Laboratory data

formula	linear thermal expansion coefficient (lab-measured) [10⁻⁶/K]
CeB6 (cubic)	7.2
ZrC (cubic, 293 to 1073 K)	6.4
Sc	9
GaP (cubic)	5.3
Dy2O3 (C-form, 298 to 1273 K)	9.75
Al (linear coefficient at 0 C, 273 K)	21.7
AgBr (Fm-3m, NaCl type)	34.7
CoAl2O4 (spinel, mean value)	8.7
TaC (cubic, 293 to 1073 K)	6.5
Al3Fe (300 to 900 K)	15.2
KBr (Fm-3m, rock-salt)	42
Sm2Zr2O7 (Fd-3m, pyrochlore)	10.8
BaB6 (cubic)	6.84
WC (approximate)	5
C (Fd-3m, diamond, 273 to 373 K)	1.3
MgO (473 K)	12.4
Al (commercial purity, 293 to 473 K)	24.7
Sc (along a, 800 K)	10
CaB6 (ceramic, cubic, indicative value, 298 to 1273 K)	6.5
Ti3AlC2 (312 MAX phase, along a)	8.5
Li (bcc, 298 K)	46
Pt (fcc, 293 to 313 K)	8.9
ZnS (α, along a)	6.54
Al2O3 (R-3c, corundum, ruby, Cr-doped, in the basal plane)	4.78